{"formula": "Si (donor, 1s(T2) excited state, for Sb)", "source": "measured", "defect level below the conduction band [meV]": 32.9}
{"formula": "Si (donor, excited state 3p±, for P)", "source": "measured", "defect level below the conduction band [meV]": 3.1}